## Zn2In2S5 (hexagonal, polytype II_a)
Measured results
unit cell: c = 30.85 Å

## (NH4)2Fe(SO4)2(H2O)6 (mohrite)
Measured results
unit cell: a = 9.292 Å, b = 12.601 Å, c = 6.249 Å

## Sb2Te3 (R-3m, tetradymite structure)
Measured results
unit cell: a = 4.262 Å, c = 30.45 Å

## YbF2 (Fm-3m, fluorite)
Measured results
unit cell: a = 5.57 Å

## Ca3Al2Si3O12 (Ia-3d, grossularite garnet)
Measured results
unit cell: a = 11.82 Å

## Mg2P2O7(H2O)2
Measured results
unit cell: a = 7.367 Å, b = 13.906 Å, c = 6.277 Å

## ErBa2Cu4O8 (124)
Measured results
unit cell: a = 3.837 Å, b = 3.869 Å, c = 27.23 Å

## Pb3Sb2S6 (falkmanite, monoclinic)
Measured results
unit cell: c = 8.12 Å

## GaTeCl (orthorhombic)
Measured results
unit cell: a = 5.852 Å, b = 14.469 Å, c = 4.082 Å

## Br (A14 type)
Measured results
unit cell: a = 4.48 Å, b = 6.67 Å, c = 8.72 Å

## KCuFe15(PO4)12(OH)12(H2O)12 (phosphofibrite)
Measured results
unit cell: a = 14.4 Å, b = 18.76 Å, c = 10.4 Å

## Sr0.7Ba7.3Al14Si31 (Pm-3n, type I clathrate)
Measured results
unit cell: a = 10.617 Å

## Ba2NiGaF9 (orthorhombic Ba2ZnAlF9 type)
Measured results
unit cell: a = 17.713 Å, b = 5.616 Å, c = 7.417 Å

## NaAlSi2O6 (polycrystal, jadeite, recovered from high pressure, in multiphase aggregate)
Measured results
unit cell: b = 8.563 Å

## Lu2(SO4)3(H2O)8 (monoclinic)
Measured results
unit cell: a = 13.4 Å, b = 6.64 Å, c = 18.088 Å

## OsSi2 (OsSi2 type, 298 K)
Measured results
unit cell: a = 10.15 Å, b = 8.117 Å, c = 8.223 Å

## XeF6 (phase II, orthorhombic)
Measured results
unit cell: a = 17.01 Å, b = 12.04 Å, c = 8.57 Å

## V2O5 (α)
Measured results
unit cell: a = 11.516 Å, b = 3.566 Å, c = 4.373 Å

## Pb3SeO5 (orthorhombic)
Measured results
unit cell: a = 10.521 Å

## W5Ge3 (powder, W5Si3 type, quenched from 77 kbar synthesis)
Measured results
unit cell: a = 9.81 Å, c = 4.92 Å

## B4C (R-3m)
Measured results
unit cell: a = 5.63 Å, c = 12.14 Å

## Co0.1Ni0.6Fe2.3O4 (Fd-3m, powder, spinel)
Measured results
unit cell: a = 8.355 Å

## TiO
Measured results
unit cell: a = 4.17 Å

## MnFe2O4 (Fd-3m, spinel, fired 1400 °C in air, water quenched)
Measured results
unit cell: a = 8.517 Å

## Ga3.64Ni2.36Sc (1/1 approximant, Tsai-type)
Measured results
unit cell: a = 13.44 Å

## ErBa2Cu3O7 (average of several reports)
Measured results
unit cell: a = 3.838 Å, b = 3.862 Å, c = 11.586 Å

## Se (Pm-3m, α'-Se cubic)
Measured results
unit cell: a = 2.97 Å

## DyBi (Fm-3m, NaCl type)
Measured results
unit cell: a = 6.249 Å

## EuF3 (hexagonal)
Measured results
unit cell: a = 6.916 Å, c = 7.091 Å

## NaAl11O17 (P63/mmc, D5_6 type)
Measured results
unit cell: a = 5.59 Å, c = 22.5 Å

## CdHfO3 (pseudo-monoclinic perovskite, pseudo-monoclinic perovskite subcell)
Measured results
unit cell: a = 3.942 Å

## SrTiO3 (powder, in multiphase annealed sample)
Measured results
unit cell: a = 3.905 Å